Laboratory data

formula, source, thermal conductivity [W/(m K)]
"NaNO3 (in the basal plane, 293 K)", measured, 1.6
Li (solid at its melting point), measured, 71
Ag (1000 K), measured, 379
"Ni (fcc, 99.94% purity, 373 K)", measured, 83